Task: give the experimental result for Tl2Se (polycrystal, for Tl, 423 to 573 K).
Answer: activation energy of diffusion 0.61 eV

Q: What activation energy of diffusion has been measured for Fe (for N)?
A: 0.78976 eV.

Task: give the experimental result for V (for H).
Answer: activation energy of diffusion 0.043 eV

Task: give the experimental result for SiO2 (amorphous, film, arsenosilicate source, for As).
Answer: activation energy of diffusion 4.9 eV

Q: What activation energy of diffusion has been measured for UO2 (stoichiometric, self-diffusion, for O)?
A: 2.6 eV.

Task: give the experimental result for Th (β, for C, 1713 to 1988 K).
Answer: activation energy of diffusion 1.1708 eV

Q: What activation energy of diffusion has been measured for InAs (for S)?
A: 2.2 eV.

Q: What activation energy of diffusion has been measured for KBr (for Tl)?
A: 1.98 eV.

Q: What activation energy of diffusion has been measured for Si0.3Ge0.7 (for Si, 963 to 1288 K)?
A: 4.05 eV.

Task: give the experimental result for NaCl (intrinsic region, 0.005% CdCl2 doped, for Na).
Answer: activation energy of diffusion 1.8 eV

Task: give the experimental result for Fe (Fm-3m, γ, for H).
Answer: activation energy of diffusion 0.4315 eV

Q: What activation energy of diffusion has been measured for Nb (for N, 473 to 1873 K)?
A: 1.6739 eV.